Measured properties

According to lab measurements, RbCl (Fm-3m, NaCl type) has a band gap of 8.2 eV. According to lab measurements, CsBr (cubic) has a band gap of 6.9 eV. In the laboratory, La2.1Pb2Bi5.9S14 shows a band gap of 0.95 eV. In the laboratory, GaAs0.55P0.45 (at direct-indirect crossover composition) shows a band gap of 2.1 eV. In the laboratory, MgO (probably optical gap) shows a band gap of 8.0 eV. According to lab measurements, Se (300 K) has a band gap of 1.85 eV. According to lab measurements, In2O3 (varies somewhat with preparation of electrode material) has a band gap of 2.8 eV. According to lab measurements, Al2O3 (R-3c, α, corundum) has a band gap of 8.75 eV. In the laboratory, CuInS2 (I-42d, chalcopyrite) shows a band gap of 1.43 eV. In the laboratory, SbSI (Pna21, ferroelectric, indirect, light polarised perpendicular to c, indirect absorption edge analysis, in the basal plane, 233 K) shows a band gap of 1.99 eV. According to lab measurements, CrSi2 (film, hexagonal, polycrystalline film, from intrinsic conductivity above 500 K, electrical conductivity vs temperature) has a band gap of 0.35 eV. In the laboratory, ZnO (direct) shows a band gap of 3.33 eV. In the laboratory, CaTiO3 (film, crystalline thin film) shows a band gap of 4.0 eV. According to lab measurements, InP (F-43m, zincblende, low temperature, from exciton spectra) has a band gap of 1.42 eV. According to lab measurements, CuSbSe2 (direct, p-type) has a band gap of 1.1 eV. In the laboratory, PbSe (cubic, 300 K) shows a band gap of 0.27 eV. According to lab measurements, PrScO3 has a band gap of 4.74 eV. In the laboratory, Ru2Si3 (Pbcn, orthorhombic, resistivity vs temperature) shows a band gap of 1.08 eV. According to lab measurements, InSb (minimum gap, Varshni fit extrapolated to 0 K, 0 K) has a band gap of 0.24 eV. In the laboratory, RbI (from Wannier series limit, n=1 and 2 lines, optical exciton series) shows a band gap of 6.24 eV. According to lab measurements, Cu2O (300 K) has a band gap of 2.12 eV. In the laboratory, Rb3Sb (p-type) shows a band gap of 1.0 eV. In the laboratory, NiO (high-purity, insulating) shows a band gap of 3.8 eV.